Experimental results

compound	density (experimental) [g/cm³]
MoSi2	6.1
Mg (P63/mmc, hcp, approximate, solid at melting point, 923 K)	1.65
YB4 (P4/mbm, tetragonal, calculated from lattice parameters)	4.32
Li (293 K)	0.535
NaSn2F5 (tetragonal, 293 K)	4.24
Mn2CuO4	5.01
Be12Cr (298 K)	2.43
PbVO2(SeO3)F (orthorhombic, calculated from X-ray cell)	5.563
CaF2 (fluorite, specific gravity)	3.2
Zn2(AsO4)(OH)(H2O) (P21/c, legrandite, calculated from X-ray cell)	4.01
Al2TiO5 (α, orthorhombic)	3.68
MgIn2S4 (Fd-3m, spinel)	4.132